composition & method & activation energy of diffusion [kJ/mol] \\
\hline
Ag2Hg3 (volume diffusion, for Hg, 323 to 375 K) & experiment & 30.3 \\